Experimental results

In the laboratory, Ge (Fd-3m, diamond, 290 K) shows a pressure slope of the gap of 50 meV/GPa.